{"formula": "BaFe12O19 (P63/mmc, magnetoplumbite, approximate, extrapolated to 0 K and infinite field)", "source": "measured", "saturation moment per atom [μB]": 0.625}
{"formula": "Sr1.9Eu0.1FeMoO6 (Fm-3m, cubic double perovskite, 18.78% Fe/Mo antisite defects, 100 K)", "source": "measured", "saturation moment per atom [μB]": 0.245}
{"formula": "Dy (extrapolated to 0 K, 0 K)", "source": "measured", "saturation moment per atom [μB]": 10.2}
{"formula": "La0.7Pb0.3MnO3 (extrapolated to 0 K, 0 K)", "source": "measured", "saturation moment per atom [μB]": 0.576}
{"formula": "TlNiF3 (6H hexagonal perovskite, 77 K)", "source": "measured", "saturation moment per atom [μB]": 0.084}
{"formula": "Co2Fe0.5Mn0.5Si (film, Heusler, epitaxial film, low temperature)", "source": "measured", "saturation moment per atom [μB]": 1.38}
{"formula": "Co0.2Ni0.5Fe2.3O4 (10 K)", "source": "measured", "saturation moment per atom [μB]": 0.4343}
{"formula": "Gd3Fe5O12 (Ia-3d, garnet, 0 K)", "source": "measured", "saturation moment per atom [μB]": 0.76}
{"formula": "PtMnSn (F-43m, C1b)", "source": "measured", "saturation moment per atom [μB]": 1.17}
{"formula": "Co3Hf (Fd-3m, C15)", "source": "measured", "saturation moment per atom [μB]": 0.09}
{"formula": "LuFe11Ti (ThMn12 type, 4.2 K)", "source": "measured", "saturation moment per atom [μB]": 1.34}
{"formula": "Co2NbAl (Heusler)", "source": "measured", "saturation moment per atom [μB]": 0.338}
{"formula": "Ni0.9588Zn0.0412 (extrapolated to 0 K)", "source": "measured", "saturation moment per atom [μB]": 0.52}
{"formula": "Co (film, fcc, 23 Å film between Cu layers, 298 K)", "source": "measured", "saturation moment per atom [μB]": 1.57}
{"formula": "Lu3Fe5O12 (Ia-3d, garnet, 0 K)", "source": "measured", "saturation moment per atom [μB]": 0.254}
{"formula": "MnFe2O4 (Fd-3m, ceramic, spinel, extrapolated to 0 K, fired at 1400 C, same for oxygen pressures 2e-4 to 2e-1 atm, 0 K)", "source": "measured", "saturation moment per atom [μB]": 0.654}
{"formula": "La0.992Mn0.992O3 (Pnma, orthorhombic perovskite, mixed ferromagnetic and antiferromagnetic order, extrapolated to zero field, 5 K)", "source": "measured", "saturation moment per atom [μB]": 0.14}
{"formula": "HoN (Fm-3m, NaCl type, 0 K)", "source": "measured", "saturation moment per atom [μB]": 4.6}
{"formula": "Dy0.4Er0.6Al2 (4.2 K)", "source": "measured", "saturation moment per atom [μB]": 2.64}
{"formula": "CoVSb (F-43m, C1_b half-Heusler)", "source": "measured", "saturation moment per atom [μB]": 0.06}
{"formula": "U3As4 (I-43d, Th3P4 type, along [111])", "source": "measured", "saturation moment per atom [μB]": 0.784}
{"formula": "Co2MnGe (L21, spontaneous magnetisation at 4.2 or 5 K)", "source": "measured", "saturation moment per atom [μB]": 1.28}
{"formula": "Zn0.9Mn0.1O (film, approximate, printed per Mn, 5 K)", "source": "measured", "saturation moment per atom [μB]": 0.0075}
{"formula": "Y2Co7B3", "source": "measured", "saturation moment per atom [μB]": 0.11}
{"formula": "Eu8Ga16Ge30 (Pm-3n, type-I clathrate, low temperature, field of a few T)", "source": "measured", "saturation moment per atom [μB]": 1}
{"formula": "SmZn (Pm-3m, CsCl type)", "source": "measured", "saturation moment per atom [μB]": 0.035}
{"formula": "Fe0.875Os0.125 (extrapolated to 0 K)", "source": "measured", "saturation moment per atom [μB]": 0.69}
{"formula": "Fe2MnSi (Fm-3m, L2_1)", "source": "measured", "saturation moment per atom [μB]": 0.44}
{"formula": "HoPt2", "source": "measured", "saturation moment per atom [μB]": 2.96}
{"formula": "GdCo10Fe2B6 (R-3m, at 10 T, 17 K)", "source": "measured", "saturation moment per atom [μB]": 0.0521}
{"formula": "Sr2FeMoO6 (orthorhombic)", "source": "measured", "saturation moment per atom [μB]": 0.36}
{"formula": "GaV4S8", "source": "measured", "saturation moment per atom [μB]": 0.062}